InP (zinc blende) was studied experimentally, and its melting point equals 1070 °C.

Ru was studied experimentally, and its melting point equals 2334 °C.

Nb0.7Ta0.3 was studied experimentally, and its melting point equals 2600 °C.

As measured, Hf2Si is found to have a melting point of 2083 °C.

Al6Si2O13 (reported as barely congruent) was studied experimentally, and its melting point equals 1830 °C.

ZnGa2O4 (Fd-3m, spinel) was studied experimentally, and its melting point equals 1930 °C.

As measured, BaTe is found to have a melting point of 1527 °C.

CrB (congruent) was studied experimentally, and its melting point equals 2100 °C.

CrF3 was studied experimentally, and its melting point equals 1400 °C.

As measured, Tl2CoCl4 (incongruent) is found to have a melting point of 346 °C.

GaI3 (monoclinic) was studied experimentally, and its melting point equals 212 °C.

SbH3 was studied experimentally, and its melting point equals -88.45 °C.

NiO (approximate) was studied experimentally, and its melting point equals 2000 °C.

As measured, Ti is found to have a melting point of 1650 °C.

Na3PO4(H2O)12 was studied experimentally, and its melting point equals 73.4 °C.

CaSc2O4 (Pnma, CaFe2O4 type, congruent) was studied experimentally, and its melting point equals 2110 °C.